It takes 2.69 eV to lift an electron across the band gap of ZnBi12O20. The band gap of Bi2Pb is 0 eV, as it is metallic.